Laboratory data

By experiment, one obtains for CoP (B31 (MnP type)) a unit cell of a = 5.59 Å, b = 5.07 Å, c = 3.27 Å.
By experiment, one obtains for Mn7(OH)3(VO4)4 (powder, idealized formula, sample slightly Mn and V deficient) a unit cell of a = 13.23 Å, c = 5.26 Å.
By experiment, one obtains for Co2MnGe (bulk) a unit cell of a = 5.74 Å.
Measurements on CsCrF4(H2O)2 (I2/a setting, 298 K) yield a unit cell of b = 6.69 Å, c = 10.14 Å.
By experiment, one obtains for RbGaGeS4 (orthorhombic) a unit cell of a = 16.85 Å, b = 7.13 Å, c = 12.14 Å.
By experiment, one obtains for PdAl (Pm-3m, B2, high-temperature phase, 560-700 C) a unit cell of a = 3.05 Å.
By experiment, one obtains for W (Im-3m, bcc) a unit cell of a = 3.15 Å.
By experiment, one obtains for NH4Cl (Fm-3m, NaCl type (B1), above 457 K) a unit cell of a = 6.53 Å.
By experiment, one obtains for Os(NO)(NH3)4ICl2 (I4mm) a unit cell of a = 7.53 Å, c = 8.76 Å.
Measurements on CoSe2 yield a unit cell of a = 5.86 Å.
By experiment, one obtains for SrNpF6 (P-3c1, LaF3 type) a unit cell of a = 7.11 Å, c = 7.26 Å.
Measurements on MnFe2O4 (Fd-3m, spinel, 1523 K) yield a unit cell of a = 8.62 Å.
By experiment, one obtains for Pb3Bi2S6 (xilingolite, monoclinic, natural mineral) a unit cell of a = 13.51 Å.
Measurements on FeSO4(H2O) (szomolnokite) yield a unit cell of c = 7.84 Å.
By experiment, one obtains for Ca3N2 (α, cubic D5 type) a unit cell of a = 11.42 Å.
By experiment, one obtains for Ga2Te3 (F-43m, zincblende, annealed, no superstructure reported) a unit cell of a = 5.91 Å.
Measurements on Cs4Cr5F18.24 (P-3m1) yield a unit cell of a = 7.2 Å, c = 10.68 Å.
Measurements on Cu2S (hexagonal chalcocite) yield a unit cell of a = 3.95 Å, c = 6.75 Å.
By experiment, one obtains for Ca1.82Sr0.18CuO3 a unit cell of a = 3.28 Å, b = 3.79 Å, c = 12.28 Å.
By experiment, one obtains for Lu2Si2O7 (thortveitite type, monoclinic) a unit cell of a = 6.77 Å, b = 8.84 Å, c = 4.72 Å.
Measurements on Hf0.969Zr0.031 (303 K) yield a unit cell of a = 3.2 Å, c = 5.06 Å.
Measurements on Tb0.4Dy0.6Al2 yield a unit cell of a = 7.84 Å.
Measurements on Er(ClO4)3(H2O)6 (Fm-3m) yield a unit cell of a = 11.9 Å.
By experiment, one obtains for PbCl2 (C23) a unit cell of a = 7.62 Å, b = 9.04 Å, c = 4.53 Å.